Cs2Pu(NO3)6 (at 589 nm, least principal value) by measurement -> refractive index 1.62
Al4C3 (R-3m, at 700 nm, in the basal plane) by measurement -> refractive index 2.7
GaN (P63mc, film, at 500 nm, wurtzite, in the basal plane) by measurement -> refractive index 2.45
SiO2 (amorphous, film, at 193 nm, ion beam sputtered) by measurement -> refractive index 1.61
Na3PO4(H2O)12 (at 589 nm, anisotropic crystal) by measurement -> refractive index 1.4458
Ca4Si2O7F2 (at 589 nm, cuspidine, single listed index) by measurement -> refractive index 1.595
NaMnPO4 (at 589 nm, natrophilite, natural mineral, minor Fe for Mn, greatest principal value) by measurement -> refractive index 1.684
CdTe (infrared optical material) by measurement -> refractive index 2.67
CaSiO3 (at 589 nm, pseudo-wollastonite, middle principal value) by measurement -> refractive index 1.611
ZnSe (at 280 nm) by measurement -> refractive index 3.64
MgSiO3 (at 589 nm, greatest principal value) by measurement -> refractive index 1.6605
NaCN (at 589 nm, 298 K) by measurement -> refractive index 1.452
CaSiO3 (β, wollastonite) by measurement -> refractive index 1.61
TiO2 (P42/mnm, at 700 nm, rutile, fully oxidized, in the basal plane) by measurement -> refractive index 2.548
Lu2O3 by measurement -> refractive index 1.9
TiO2 (P42/mnm, rutile, pigment) by measurement -> refractive index 2.7